Reported measurements

composition & method & density [g/cm³] \\
\hline
(NH4)4(UO2)(CO3)3 & experiment & 2.77 \\
Se (α, monoclinic, 298 K) & experiment & 4.389 \\
Ni3S2 (heazlewoodite, at STP) & experiment & 5.867 \\
Mo3P (tetragonal) & experiment & 9.07 \\
ReO2 (Pbcn, orthorhombic, high-temperature form) & experiment & 11.4 \\
CaMg(CO3)2 (R-3, dolomite, approximate specific gravity) & experiment & 2.9 \\
PbTiO3 (perovskite, from unit-cell volume) & experiment & 8.014 \\
Cu2SrGeS4 (trigonal, calculated from X-ray cell) & experiment & 4.12 \\
ZrW2O8 & experiment & 5.08 \\
Be (filament) & experiment & 1.8 \\
Mn0.33NbS2 (hexagonal) & experiment & 4.7 \\
LiOH(H2O) (293 K) & experiment & 1.51 \\
BaH2 (orthorhombic, 298 K) & experiment & 4.16 \\
PbI2 (specific gravity) & experiment & 6.12 \\
K5NdLi2F10 (Pnma, orthorhombic) & experiment & 3.26 \\
Mn2B (tetragonal, 298 K) & experiment & 7.2 \\